formula & method & bond length [Å] \\
\hline
CdMn2O4 (shortest of several Mn-O distances, for Mn-O) & experiment & 1.9 \\
CuUO2(OH)4 (P-1, vandenbrandeite, shorter axial uranyl bond, for U-O) & experiment & 1.8 \\
Cu(OH)IO3 (Pnma, salesite, shorter of two distances, for I-O) & experiment & 1.8 \\
Sb (for Sb-Sb) & experiment & 2.9 \\
FeAsS (P21/c, arsenopyrite, for Fe-S) & experiment & 2.2 \\
P3N3F6 (cyclic trimer, for P-F) & experiment & 1.5 \\
LiI (Fm-3m, NaCl structure, half the experimental lattice constant, for Li-I) & experiment & 3 \\
Lu2SiO5 (C2/c, monoclinic, mean over 6-coordinated Lu(II) site, for Lu-O) & experiment & 2.2 \\
Na2AlH3(P2O7)2 (shortest P-O distance, for P-O) & experiment & 1.5 \\
K2MnF5(H2O) (equatorial, Jahn-Teller elongated octahedron, for Mn-F) & experiment & 1.8 \\
LaB4 (P4/mbm, UB4 type, B(1)-B(3), within octahedron, for B-B) & experiment & 1.8 \\
Ca3Si(OH)6(SO4)(CO3)(H2O)12 (thaumasite, mean of six Si-O in SiO6 octahedron, for Si-O) & experiment & 1.8 \\
KPt(NH3)Cl3 (Cl cis to NH3, for Pt-Cl) & experiment & 2.4 \\
KH2PO4 (I-42d, tetragonal, for P-O, 132 K) & experiment & 1.5 \\
Sr2As2O7 (P41, shortest As-O, As(3)-O(7) site pair, for As-O, 296 K) & experiment & 1.6 \\
BN (h-BN, for B-N) & experiment & 1.4 \\
CuSO4(H2O)5 (water H2O(6), first H, for O-H) & experiment & 0.96 \\
BAs (F-43m, zinc blende, for B-As) & experiment & 2.1 \\
V6O11 (mean in octahedron 2 (V3-V4), for V-O) & experiment & 2 \\
Si (cF8, for Si-Si, 298 K) & experiment & 2.4 \\
USi2 (P6/mmm, β, hexagonal, for U-Si) & experiment & 3 \\
Cs2UNb6Cl15O3 (mean, apical (outer) Cl ligand, for Nb-Cl) & experiment & 2.6 \\
NaSn2F5 (non-bridging fluorine, for Sn-F) & experiment & 2.1 \\
Fe (for Fe-Fe, 298 K) & experiment & 2.5 \\